Experimental results

composition & method & density [g/cm³] \\
\hline
TlNO3 (specific gravity) & experiment & 5.5 \\
WO2 (P21/c, MoO2 type, monoclinic) & experiment & 11 \\
Mg0.6Fe1.4SiO4 (Pnma, olivine) & experiment & 4 \\
B4C (theoretical full density) & experiment & 2.5 \\
Al (commercially pure) & experiment & 2.7 \\
Na0.05Ca0.95Al1.95Si2.05O8 (anorthite, specific gravity) & experiment & 2.8 \\
HAl(UO2)4(PO4)4(H2O)40 (P42/n, uranospathite, X-ray density) & experiment & 2.5 \\
PbPdF4 (I4/mcm, KBrF4 type) & experiment & 6.9 \\
Cu0.655Zn0.345 (polycrystal, α, extruded bar, composition converted from weight percent, Zn as balance) & experiment & 8.4 \\
SiB6 & experiment & 2.3 \\
Zr(KPO4)2(H2O)3 (α) & experiment & 2.6 \\
NaH & experiment & 1.4 \\
CuBGeS4 (tetragonal, directly measured) & experiment & 2.9 \\
Ag (Fm-3m, fcc, 293 K) & experiment & 10 \\
Mo2C (300 K) & experiment & 9.2 \\
BaBr2(H2O)2 (listed as specific gravity) & experiment & 3.7 \\
Cd (typical engineering figure) & experiment & 8.6 \\
Sb2Te3 & experiment & 6.6 \\
Pb5S2I6 (monoclinic, calculated from X-ray cell) & experiment & 6.8 \\
H2Mn5(PO4)4(H2O)4 (hureaulite, natural mineral, yellow crystals, specific gravity) & experiment & 3.2 \\
CoO (298 K) & experiment & 6.4 \\
Fe0.507Co0.099Ni0.391Mn0.003 & experiment & 8.3 \\
CdSO4 (293 K) & experiment & 4.7 \\
Co2C (Pnnm) & experiment & 7.8 \\
PbBi4S7 (cannizzarite (bonchevite)) & experiment & 6.8 \\
Mn2TiO4 (α, slowly cooled) & experiment & 4.5 \\
Ag2S (298 K) & experiment & 7.2 \\
Cu2GeS3 (cubic, X-ray density from lattice parameters) & experiment & 4.4 \\
CuSO4(H2O)5 (P-1, triclinic) & experiment & 2.3 \\
Al2O3 (powder, reinforcement particulate) & experiment & 4 \\
Na2Se (283 K) & experiment & 2.6 \\
Pb0.5Mo3Se4 (rhombohedral, calculated from X-ray cell) & experiment & 7.4 \\